Values from experiment

By experiment, one obtains for RbClO4 (298 K) a density of 3.04 g/cm³.
Measurements on I2 (printed as specific gravity) yield a density of 4.93 g/cm³.
By experiment, one obtains for Mg2SiO4 (β-spinel) a density of 3.472 g/cm³.
By experiment, one obtains for H2O (Fd-3m, ice Ic) a density of 0.93 g/cm³.
By experiment, one obtains for Ca2B5O9Cl(H2O) (Cc, hilgardite-4M, calculated from X-ray cell) a density of 2.676 g/cm³.
Measurements on Ge (initial density of shock-wave samples) yield a density of 5.328 g/cm³.
By experiment, one obtains for CsCdGdSe3 (orthorhombic, calculated from X-ray cell, 153 K) a density of 5.621 g/cm³.
By experiment, one obtains for NaDyP2Se6 (P-1, X-ray density) a density of 4.93 g/cm³.
By experiment, one obtains for Ba a density of 3.59 g/cm³.
Measurements on Li3PO4 yield a density of 2.46 g/cm³.
By experiment, one obtains for RhI3 (monoclinic, 298 K) a density of 6.4 g/cm³.
Measurements on Sr(NO3)2 yield a density of 2.93 g/cm³.
By experiment, one obtains for Cu2GeSe3 (tetragonal) a density of 5.46 g/cm³.
By experiment, one obtains for NiSbS a density of 6.65 g/cm³.
By experiment, one obtains for KNaFeSi4O10 (P-1, fenaksite, calculated from X-ray cell, natural sample) a density of 2.78 g/cm³.
By experiment, one obtains for As4S (duranusite, calculated density) a density of 4.5 g/cm³.